Experimental results

composition, source, optical gap [eV]
"Ba0.7Sr0.3TiO3 (film, perovskite, direct allowed, [111]-oriented epitaxial film on MgO, 225 nm thick, transmission)", lab-measured, 3.5
"Fe2O3 (R-3c, film, hematite, indirect, pyrolysis film, optical absorption)", lab-measured, 2.1
"NaTaO3 (powder, perovskite, diffuse reflectance)", lab-measured, 4.0
"CrI3 (absorption edge, in saturating magnetic field, optical absorption, 1.5 K)", lab-measured, 1.3
"Si (amorphous, film, edge extrapolated to zero spin concentration, optical absorption)", lab-measured, 1.8
"As2S3 (amorphous, extrapolated from plot of photon energy times root epsilon2, optical absorption extrapolation)", lab-measured, 2.4
"Bi5Ti3FeO15 (film, Aurivillius, direct allowed transition, polycrystalline film, approximate)", lab-measured, 3.3
"TiO2 (P42/mnm, powder, rutile, indirect Tauc plot, P25 calcined at 900 C, UV-Vis Tauc plot)", lab-measured, 3.0
PbBi2O6 (diffuse reflectance), lab-measured, 1.9
"EuSe (optical absorption, 298 K)", lab-measured, 2.0
"Cu2O (film, 1 wt% Fe-doped, SILAR-grown)", lab-measured, 2.1
"Bi2Te2Se (maximum of Bi2Te3-ySey system, composition approximate)", lab-measured, 0.3
"BP (F-43m, zincblende, diffuse reflection, 298 K)", lab-measured, 2.4
"SiO2 (amorphous, approximate)", lab-measured, 9.0
As2Te3 (amorphous), lab-measured, 0.9
"SnS (Br-doped, UV spectrophotometry)", lab-measured, 1.1